SiC (ceramic, sintered with 2-3 wt% Al2O3) by measurement -> Young's modulus 420 GPa
Ge (cubic, 298 K) by measurement -> Young's modulus 130.3 GPa
C (Fd-3m, diamond, isotropic aggregate from single-crystal data) by measurement -> Young's modulus 1141 GPa
C (monolayer, graphene, in the basal plane) by measurement -> Young's modulus 1020 GPa
Si (film, polycrystalline film, 2.0 um thick) by measurement -> Young's modulus 137 GPa
Na (Im-3m, bcc, along [110]) by measurement -> Young's modulus 5.5 GPa
Ti (polycrystal, annealed, commercial purity) by measurement -> Young's modulus 115.83 GPa
C (amorphous, glassy carbon, glassy carbon grade GC10) by measurement -> Young's modulus 29 GPa
Ag (annealed, 298 K) by measurement -> Young's modulus 75.8 GPa
Al2O3 (ceramic, 99.99% purity) by measurement -> Young's modulus 380 GPa
Al2O3 (particles or whiskers) by measurement -> Young's modulus 430 GPa
BaTiO3 (ceramic, poled ceramic) by measurement -> Young's modulus 92 GPa
Cu0.5Ni0.5 (film, homogeneous annealed foil, (111) texture, in-plane) by measurement -> Young's modulus 200 GPa
AlN (ceramic, 200 W/m/K grade substrate) by measurement -> Young's modulus 310 GPa
TlCl0.7Br0.3 (KRS-6, nominal composition, 298 K) by measurement -> Young's modulus 20.7 GPa
Cu (polycrystal, rolled) by measurement -> Young's modulus 124.6 GPa
Ba (Im-3m, bcc) by measurement -> Young's modulus 12.65 GPa
Zr (commercial purity, 298 K) by measurement -> Young's modulus 95 GPa
Au (polycrystal, wire, no electric current) by measurement -> Young's modulus 76.59 GPa
ZnTe (literature aggregate value) by measurement -> Young's modulus 61 GPa
CF (monolayer, fluorographene, from 2D modulus 100 N/m, in the basal plane) by measurement -> Young's modulus 300 GPa
SiC (ceramic, density 3.10 g/cm3) by measurement -> Young's modulus 410 GPa
NaAlSiO4 (nepheline, natural mineral, Vishnevya Mts) by measurement -> Young's modulus 77.4 GPa
Mo (773 K) by measurement -> Young's modulus 282.5 GPa
Pb (minimum over crystal directions) by measurement -> Young's modulus 11 GPa
BeO (ceramic, 99.6% pure) by measurement -> Young's modulus 350 GPa
Ba by measurement -> Young's modulus 12.4 GPa
HfC by measurement -> Young's modulus 414 GPa
BN (ceramic, α, hot-pressed, parallel to pressing direction, 1273 K) by measurement -> Young's modulus 11.38 GPa
Co0.4989Al0.4989 (Pm-3m, polycrystal, B2, 783 K) by measurement -> Young's modulus 258 GPa
Al4.54Si1.46O9.73 (Pbam, ceramic, mullite, 1.6% porosity) by measurement -> Young's modulus 221.9 GPa
Al2O3 (average value, sample density 3.8 g/cm3) by measurement -> Young's modulus 345 GPa